Laboratory data

As measured, Al2Si2O5(OH)4 (kaolinite, 2p, for Al) is found to have a core-level binding energy of 74.68 eV. Dy2O3 (film, 4d main peak, air-oxidised electrodeposit on Au(111), oxygen-rich surface, for Dy) was studied experimentally, and its core-level binding energy equals 157 eV.